Values from experiment

- Pd (polycrystal, low coverage, for CO, 298 K): heat of adsorption (experimental) 180 kJ/mol